Laboratory data

## Pt0.442Rh0.558 (annealed, composition converted from wt%, 273.15 K)
Experimental results
Vickers hardness: 150 kgf/mm²

## Yb (fcc, 10 kg load)
Experimental results
Vickers hardness: 17 kgf/mm²

## Ti25Zr31Nb44 (polycrystal, deformed, annealed 30 min at 900 C, water quenched)
Experimental results
Vickers hardness: 275 kgf/mm²

## Y (approximate, strongly dependent on O content)
Experimental results
Vickers hardness: 65 kgf/mm²

## TiN (film, 0.25 N load, 17 um film, reactive evaporation at 150 C, 0.11 Pa N2)
Experimental results
Vickers hardness: 1500 kgf/mm²

## Fe3O4 (film, approximate; columnar outer layer of plasma electrolytic oxide coating on 304 stainless steel, Cr- and Ni-deficient)
Experimental results
Vickers hardness: 600 kgf/mm²

## Cr3C2 (microhardness, HV 0.05 load)
Experimental results
Vickers hardness: 1350 kgf/mm²

## Al2O3 (ceramic, α, >99.8% alumina, grain size 3-6 um)
Experimental results
Vickers hardness: 2300 kgf/mm²

## Ti (commercial purity, annealed)
Experimental results
Vickers hardness: 200 kgf/mm²

## Ag (annealed 600-650 C, 99.9% pure, 298 K)
Experimental results
Vickers hardness: 26 kgf/mm²

## Ag0.908Mn0.092 (4.9 wt% Mn)
Experimental results
Vickers hardness: 39 kgf/mm²

## Au2.89Ag0.29Hg1.99 (P63/mmc, weishanite)
Experimental results
Vickers hardness: 50.5 kgf/mm²

## Al2O3 (R-3c, ceramic, α (corundum), purity >99.8%, grain size 3-6 um)
Experimental results
Vickers hardness: 2300 kgf/mm²

## TiZrVNb
Experimental results
Vickers hardness: 434.9 kgf/mm²

## Ir (0% cold forming)
Experimental results
Vickers hardness: 240 kgf/mm²

## Ni34Cr24Mo24C18 (amorphous, 298 K)
Experimental results
Vickers hardness: 1060 kgf/mm²

## Mo0.928Re0.072 (polycrystal, recrystallized 1 h at 1570 K, sheet)
Experimental results
Vickers hardness: 185 kgf/mm²

## Pt2FeCu (tulameenite, 50 g load, average, natural grains)
Experimental results
Vickers hardness: 442 kgf/mm²

## U (polycrystal, α, coarse-grained, 300 K)
Experimental results
Vickers hardness: 185 kgf/mm²

## MgO (film, plasma-sprayed coating, 0.1 kgf load, depends strongly on spraying conditions)
Experimental results
Vickers hardness: 520 kgf/mm²

## Cr7C3 (load 0.05 kgf)
Experimental results
Vickers hardness: 2200 kgf/mm²

## V0.968O0.032 (Im-3m, bcc α solid solution, oxygen solubility limit, interstitial oxygen)
Experimental results
Vickers hardness: 450 kgf/mm²

## Mo0.9636Os0.0364 (300 K)
Experimental results
Vickers hardness: 307 kgf/mm²

## Pt0.848Ir0.152 (15 wt% Ir)
Experimental results
Vickers hardness: 160 kgf/mm²

## B
Experimental results
Vickers hardness: 3300 kgf/mm²

## Ta (polycrystal, annealed wire, before cold drawing, 298 K)
Experimental results
Vickers hardness: 90 kgf/mm²

## TiN (film, approximate, PVD coating on high-speed steel)
Experimental results
Vickers hardness: 2500 kgf/mm²

## Pt0.678Rh0.322 (polycrystal, nominal 20 wt% Rh, 298 K)
Experimental results
Vickers hardness: 115 kgf/mm²

## Mn3O4 (hausmannite)
Experimental results
Vickers hardness: 587 kgf/mm²

## Ta0.9488W0.0512 (polycrystal, annealed powder-metallurgy wire, 298 K)
Experimental results
Vickers hardness: 150 kgf/mm²

## Al2O3 (ceramic, sintered, load 500 g)
Experimental results
Vickers hardness: 1800 kgf/mm²

## Ag (natural mineral, mean of reported values)
Experimental results
Vickers hardness: 58 kgf/mm²